Measured properties

formula & method & thermal conductivity [W/(cm K)] \\
\hline
Fe (bcc, 273 to 373 K) & experiment & 0.71 \\
Ca0.099Ba0.901TiO3 (specimen density 5.6 g/cm3, 328.2 K) & experiment & 0.0345 \\
U (76 K) & experiment & 0.231 \\
AgCl (372.5 K) & experiment & 0.0105 \\
CaCO3 (at 273 or 293 K, in the basal plane) & experiment & 0.046 \\
Ga0.7In0.3As (polycrystal, 500 K) & experiment & 0.045 \\
C (graphite, in the basal plane, 500 K) & experiment & 11.3 \\
C (Fd-3m, film, diamond, CVD polycrystalline film 0.40 mm thick, in-plane, sample SQ-T) & experiment & 5.2 \\
Cu (hard-drawn high-conductivity copper) & experiment & 3.8 \\
Pt (at least 99.9% pure, 2000 K) & experiment & 0.913 \\
InAs0.8P0.2 (polycrystal, melt-grown, 300 K) & experiment & 0.15 \\
CrSi2 (polycrystal, 1473 K) & experiment & 0.063 \\